Experimental results

composition	core-level binding energy (measured) [eV]
Al2SiO5 (sillimanite, 2p, for Al)	74.58
Cu (2p1/2, for Cu)	952.1
(NH4)3Al(OH)6Mo6O18 (3d5/2, relative to C 1s = 285.0 eV, anhydrous sample, for Mo)	233
Cu (Cu 2p3/2, for Cu)	932.6